- La1.8Bi0.1Sr0.1CuO4 (tetragonal, midpoint, annealed in air, oxygen content nominal (4-y)): superconducting temperature (measured) 23 K
- Bi2Sr2CaCu2O8 (I4/mmm, Bi2212): superconducting temperature (measured) 80 K
- FeSe0.5Te0.5 (11): superconducting temperature (measured) 16 K
- Ti0.5V0.5 (bcc): superconducting temperature (measured) 7.1 K
- YBa2Cu3O6.65 (powder, approximate, 17O-substituted): superconducting temperature (measured) 60 K
- Nb0.95Y0.05B2.5 (P6/mmm, AlB2 type): superconducting temperature (measured) 9.3 K
- CuBa2Ca4Cu5O12 (Cu-1245): superconducting temperature (measured) 98 K
- Bi2Sr2CaCu2O8 (polycrystal, 2212, zero resistance, oxide layer on Ag tape, quenched from 870 C): superconducting temperature (measured) 89 K
- ErRh4B4 (tetragonal, upper transition of re-entrant superconductor; superconductivity lost again below 0.93 K): superconducting temperature (measured) 8.7 K
- Pr1.85Ce0.15CuO4 (T', approximate onset, optimally doped, slightly oxygen-deficient): superconducting temperature (measured) 25 K
- TlMo6Se8 (PbMo6S8 type): superconducting temperature (measured) 12.2 K
- Pa (body-centered tetragonal): superconducting temperature (measured) 0.43 K
- HgBa2CuO4 (oxygen excess delta): superconducting temperature (measured) 94 K
- Y2Pd(Ge0.95Si0.05)3 (P6/mmm, AlB2 type, maximum of the series, near this composition): superconducting temperature (measured) 3.48 K
- Nb3Rh0.10Au0.90 (Pm-3n, Cr3Si type): superconducting temperature (measured) 10.8 K
- K0.6Fe2Se2 (ammonia removed at 200 C after ammonothermal intercalation): superconducting temperature (measured) 30 K
- V3Si0.72Ga0.28 (Pm-3n, Cr3Si type): superconducting temperature (measured) 10.5 K
- Ta: superconducting temperature (measured) 4.49 K
- Bi2Sr2CaCu2O8 (transition width 4 K): superconducting temperature (measured) 82 K
- Nb3Ge (representative value, depends on fabrication): superconducting temperature (measured) 23 K
- HgBa2CuO4 (Hg-1201, underdoped): superconducting temperature (measured) 79 K
- Al: superconducting temperature (measured) 1.1 K
- LuRh1.2Sn4 (film, sputtered, annealed at 800 °C, RRR 34): superconducting temperature (measured) 3.96 K
- PbMo6S8 (Chevrel phase, rhombohedral): superconducting temperature (measured) 15.2 K